Values from experiment

When SiO2 (amorphous, at 1 kHz, 573 K) is measured, the static permittivity is 4. Researchers measured SiO2 (amorphous, fused quartz, quartz fibre, at 1 MHz) and found that its static permittivity is 3.8. When Gd2O3 is measured, the static permittivity is 16. Researchers measured BaTiO3 (low-temperature value from linear fit of data 15 mK to 7 K, extrapolated to 0 K, 0 K) and found that its static permittivity is 63.6. When TiO2 (I41/amd, film, anatase, approximate; 190 A polycrystalline film, corrected for interfacial SiO2 layer) is measured, the static permittivity is 30. Researchers measured BaSr4Ta4O15 (ceramic, at microwave frequencies) and found that its static permittivity is 31.7. When PbTe (cubic, 300 K) is measured, the static permittivity is 360. Researchers measured CdS (constant strain (clamped), along polarisation direction, along c) and found that its static permittivity is 8.9. When BaTiO3 (ceramic, at 1 kHz, typical bulk ceramic, approximate, depends on grain size) is measured, the static permittivity is 1600. Researchers measured PbTiO3 (film, polycrystalline sputtered film on Pt, approximate, 298 K) and found that its static permittivity is 200. When Al2O3 (ceramic, 99.5% alumina, microwave radome material) is measured, the static permittivity is 9.6. When Ba(IO3)2(H2O) (powder, at 63 MHz, powder value converted to compact solid, 291 K) is measured, the static permittivity is 12.9.